Laboratory data

[measured] CaS (ceramic, sulfur vapour pressure 80-100 kPa, for S): activation energy of diffusion = 243 kJ/mol
[measured] TaNi2 (chemical interdiffusion in the compound, for Ni, 1423 to 1573 K): activation energy of diffusion = 250.4 kJ/mol
[measured] Zn0.9911Ag0.0089 (for Ag, along c, 593 to 688 K): activation energy of diffusion = 110.1 kJ/mol
[measured] Co (high-temperature term of two-exponential fit, for Co, 923 to 1743 K): activation energy of diffusion = 440 kJ/mol
[measured] Cd (P63/mmc, hcp, self-diffusion, for Cd, in the basal plane): activation energy of diffusion = 82 kJ/mol
[measured] Fe (Im-3m, bcc, for C): activation energy of diffusion = 80.1 kJ/mol
[measured] W (bcc, self-diffusion, for W): activation energy of diffusion = 600 kJ/mol
[measured] Ta2Ni (chemical interdiffusion in the compound, for Ni, 1423 to 1573 K): activation energy of diffusion = 230.7 kJ/mol
[measured] Co (polycrystal, Curie temperature to 1519 K, for Mn): activation energy of diffusion = 217.7 kJ/mol
[measured] BeO (for Be, 1823 to 1998 K): activation energy of diffusion = 380 kJ/mol
[measured] TiO2 (P42/mnm, rutile, 3He, for He, along c): activation energy of diffusion = 120 kJ/mol
[measured] Ni0.521Pd0.479 (chemical interdiffusion, for Ni, 900 to 1200 K): activation energy of diffusion = 209.9 kJ/mol